According to lab measurements, Mg2SiO4 (forsterite, at 1 MHz, along c, 293 K) has a static permittivity of 7.11.
In the laboratory, CaSO4(H2O)2 (tensor component 22, 298 K) shows a static permittivity of 5.24.